Reported measurements

formula, source, effective paramagnetic moment [μB]
"MnS (β, for Mn)", experimental, 5.97